{"formula": "MgB2", "source": "experimental", "superconducting temperature [K]": 39}
{"formula": "TlBa2Ca3Cu4O10.5 (nominal oxygen content)", "source": "experimental", "superconducting temperature [K]": 120}